{"formula": "H2O (ice Ih, 93.15 K)", "source": "experimental", "volume thermal expansion coefficient [10⁻⁶/K]": 25}
{"formula": "MoO3 (78 to 195 K)", "source": "experimental", "volume thermal expansion coefficient [10⁻⁶/K]": 50}
{"formula": "H2O (ice I, near 0 C, 273 K)", "source": "experimental", "volume thermal expansion coefficient [10⁻⁶/K]": 153}
{"formula": "MnCO3 (rhodochrosite, 297 to 773 K)", "source": "experimental", "volume thermal expansion coefficient [10⁻⁶/K]": 22.8}